Laboratory data

[experimental] InP (interface Fermi level relative to valence band maximum, with Au): Schottky barrier for holes = 0.77 eV